Q: What ferroelectric Curie temperature has been measured for NaPb2Nb5O15 (tetragonal)?
A: 412 K.